compound	density (lab-measured) [g/cm³]
CaMn(CO3)2 (kutnohorite)	3.12
NiSO4(H2O)6 (retgersite)	2.04